Laboratory data

## Ag3CuS2 (I41/amd, jalpaite, for Cu-S, 298 K)
Experimental results
bond length: 2.2 Å